{"formula": "GaN (P63mc, wurtzite, along a, 273 to 900 K)", "source": "experimental", "linear thermal expansion coefficient [10⁻⁶/K]": 5.4}
{"formula": "Al2O3 (R-3c, α, in the basal plane, 293 to 1073 K)", "source": "experimental", "linear thermal expansion coefficient [10⁻⁶/K]": 7.28}
{"formula": "KCl (Fm-3m, 300 K)", "source": "experimental", "linear thermal expansion coefficient [10⁻⁶/K]": 36.5}
{"formula": "SrZr4P6O24 (NaZr2P3O12 (NZP) type, along c)", "source": "experimental", "linear thermal expansion coefficient [10⁻⁶/K]": -1.2}
{"formula": "SiC (hexagonal)", "source": "experimental", "linear thermal expansion coefficient [10⁻⁶/K]": 5.68}
{"formula": "Ti (α, mean from 20 °C, 293 to 373 K)", "source": "experimental", "linear thermal expansion coefficient [10⁻⁶/K]": 9}
{"formula": "SiC (ceramic, sintered with B additive, 293 to 1273 K)", "source": "experimental", "linear thermal expansion coefficient [10⁻⁶/K]": 4.9}
{"formula": "MgAl2O4 (cubic, 298 K)", "source": "experimental", "linear thermal expansion coefficient [10⁻⁶/K]": 7.6}